Values from experiment

compound	work function (experimental) [eV]
NiO ((100) face, polished and annealed)	4.4
Al (mean of literature values)	4.25
GdB6 (thermionic)	2.78
Cu ((100) face, fcc)	4.63